Reported measurements

K5Fe3(SO4)6(OH)2(H2O)9 (metavoltine, artificial, water content uncertain) | measured | density 2.4 g/cm³
GeO2 (P42/mnm, argutite (rutile structure)) | measured | density 6.2 g/cm³
Na2Ga2GeS6 (orthorhombic, from X-ray cell) | measured | density 2.9 g/cm³
Bi2Te2S (tetradymite, specific gravity of mineral) | measured | density 7.4 g/cm³
Ni (initial density of shock-compression sample) | measured | density 8.9 g/cm³
H2O (ice I, 273.15 K) | measured | density 0.92 g/cm³
AgSCN | measured | density 4 g/cm³
Ce (P63/mmc, β) | measured | density 6.7 g/cm³